{"formula": "BaF2 (78 K)", "source": "measured", "mean surface energy [J/m²]": 0.28}
{"formula": "Al (crystal-vapor, generally at elevated temperature)", "source": "measured", "mean surface energy [J/m²]": 0.98}
{"formula": "WC", "source": "measured", "mean surface energy [J/m²]": 2.8}
{"formula": "CaO", "source": "measured", "mean surface energy [J/m²]": 1.3}